Reported measurements

Q: What Debye temperature has been measured for Zr (from heat capacity at T near half the Debye temperature, calorimetric)?
A: 240 K.

Q: What Debye temperature has been measured for Na (block sample, may be mixed bcc and hcp phases after cooling, calorimetric, 0.4 to 1 K)?
A: 155.5 K.

Q: What Debye temperature has been measured for Al (representative value)?
A: 398 K.

Q: What Debye temperature has been measured for Al (from low-temperature heat capacity, calorimetric)?
A: 419 K.